| composition | formation enthalpy [kJ/mol], measured |
|---|---|
| PbCl2 (298 K) | -359.4 |
| Al5Co2 (298 K) | -350 |
| Li2U2O7 (298.15 K) | -3213.6 |
| Mo2C (P63/mmc, β, hexagonal L'3, 298 K) | -49 |